Reported measurements

| formula | thermal conductivity [W/(m K)], experimental |
|---|---|
| Na (361 K) | 121 |
| Si0.7Ge0.3 (p-type, resistivity 1.14e-5 ohm m, 300 K) | 4.9 |
| Be (grade I-220-H, 298 K) | 216 |
| Ge (n-type doped bare substrate, 300 K) | 58.4 |